Measured properties

| composition | piezoelectric coefficient e11 [C/m²], lab-measured |
|---|---|
| SiO2 (quartz, effective constant, X-cut) | 0.17 |
| SiO2 (quartz, normal strain, longitudinal effect) | 0.17 |